Ge (acceptor, ionization energy, for Zn-H complex) | lab-measured | defect level above the valence band 12.53 meV
SiC (4H, acceptor, approximate value, for Al) | lab-measured | defect level above the valence band 200 meV
GaAs (acceptor, As site, optical, for Ge) | lab-measured | defect level above the valence band 40.4 meV
ZnSe (acceptor, 1s ground state, derived using central-cell corrections, for Na) | lab-measured | defect level above the valence band 102 meV
InN (film, acceptor, approximate, from free-to-acceptor emission, for Mg, 16 K) | lab-measured | defect level above the valence band 61 meV
CdTe (acceptor, substitutional, for Ag) | lab-measured | defect level above the valence band 108 meV
GaAs (acceptor, As site, for Si) | lab-measured | defect level above the valence band 35.2 meV
GaN (P63mc, wurtzite, acceptor, Ga site, for Mg) | lab-measured | defect level above the valence band 250 meV